Laboratory data

Researchers measured Fe0.615Al0.385 (Pm-3m, B2, activation enthalpy) and found that its vacancy migration energy is 152 kJ/mol. When NaCl (from extrinsic region slope, for Na) is measured, the vacancy migration energy is 77 kJ/mol. Researchers measured La0.9Sr0.1FeO3 (oxygen-deficient, activation energy of vacancy diffusion, for O) and found that its vacancy migration energy is 79 kJ/mol. Researchers measured La0.6Sr0.4FeO3 (oxygen-deficient, activation energy of vacancy diffusion, for O) and found that its vacancy migration energy is 80 kJ/mol. Researchers measured KCl (approximate, cation vacancy, for K) and found that its vacancy migration energy is 75 kJ/mol. When NaCl (for Na) is measured, the vacancy migration energy is 70 kJ/mol. Researchers measured LiF (for Li) and found that its vacancy migration energy is 70 kJ/mol. When NaCl (approximate, for Cl) is measured, the vacancy migration energy is 109 kJ/mol.